| formula | density [g/cm³], lab-measured |
|---|---|
| GaAs (F-43m, zincblende, X-ray density from lattice constant, 300 K) | 5.33 |
| CaSiO3 (wollastonite, theoretical density) | 2.9 |
| SrFe(CN)5NO(H2O)4 (C2/m) | 1.96 |
| Pb3Ag2Sb6S13 (ramdohrite) | 5.43 |
| CaFeSi2O6 (hedenbergite) | 3.53 |
| Nb4Si | 8.01 |
| Ti2AlN (211 MAX phase) | 4.3 |
| USi2 (body-centred tetragonal, theoretical density) | 8.98 |
| KBF4 | 2.56 |
| Pu (γ, face-centered orthorhombic, 508 K) | 17.14 |
| Ag3SbS3 (pyrargyrite, natural mineral, specific gravity) | 5.852 |
| Fe4.84Ge1.96Te2 (trigonal, calculated from X-ray cell) | 7.413 |
| NbO2 (tetragonal, X-ray density, 298 K) | 5.951 |
| FeS2 (cubic, 298 K) | 5.02 |
| Ta0.5Hf0.5C (Fm-3m, rock salt) | 13.6 |
| Ca3Mg3(UO2)2(CO3)6(OH)4(H2O)18 (rabbittite, calculated from X-ray cell) | 2.69 |